Reported measurements

Task: give the experimental result for SiO2 (α-quartz, longer of two Si-O bonds, for Si-O, 298 K).
Answer: bond length 1.611 Å

Task: give the experimental result for Sr(N3)2 (Fddd, within azide group, for N-N).
Answer: bond length 1.17 Å

Q: What bond length has been measured for H2O (P63/mmc, ice I (hexagonal), for O-O, 98 K)?
A: 2.74 Å.

Q: What bond length has been measured for K3Mn(CN)6 (P21/c, MDO2 monoclinic, C(3)-N(3), for C-N)?
A: 1.156 Å.

Q: What bond length has been measured for LiB3O5 (Pna21, shortest B-O distance, three-coordinated B, for B-O)?
A: 1.335 Å.

Task: give the experimental result for NaBr (Fm-3m, rocksalt, for Na-Br).
Answer: bond length 2.985 Å

Q: What bond length has been measured for CdO (NaCl type, for Cd-O)?
A: 2.35 Å.

Task: give the experimental result for Rh2O3 (Pbcn, II, orthorhombic Pbna, average of six Rh-O distances, for Rh-O, 298 K).
Answer: bond length 2.05 Å

Task: give the experimental result for Rb5Zr4F21 (average, second ZrF7 polyhedra site, for Zr-F).
Answer: bond length 2.08 Å

Task: give the experimental result for Mg2SiO4 (Pnma, forsterite, Mg(1)-O(1) bond, for Mg-O, 1873 K).
Answer: bond length 2.134 Å

Task: give the experimental result for Nd0.8Sr0.2Mn0.9Co0.1O3 (Pnma, powder, orthorhombic perovskite, mixed Mn/Co site to O1, freeze-dried sample, for Mn-O).
Answer: bond length 1.959 Å

Task: give the experimental result for Al13Ba7 (P-3m1, for Al-Al).
Answer: bond length 2.75 Å